Measured properties

When NaCl0.885Br0.115 (Fm-3m, rock salt, from Hill-average sound velocities, elastic, 300 K) is measured, the Debye temperature is 286.9 K.
Researchers measured C (Fd-3m, diamond, low-temperature limit, calorimetric) and found that its Debye temperature is 2230 K.
When FeO (from heat capacity near 40 K, apparently counted per formula unit rather than per atom, calorimetric) is measured, the Debye temperature is 360 K.
Researchers measured Sr (for T near half the Debye temperature, calorimetric) and found that its Debye temperature is 170 K.
When Ti3SiC2 (312 MAX phase, elastic) is measured, the Debye temperature is 813 K.
Researchers measured Zr0.92Y0.16O2.08 (Fm-3m, fluorite, Hill average of single-crystal elastic constants, elastic, 298 K) and found that its Debye temperature is 554.6 K.
Researchers measured Ni (elastic) and found that its Debye temperature is 476 K.
When CaF2 (limit T to 0 K, calorimetric) is measured, the Debye temperature is 508 K.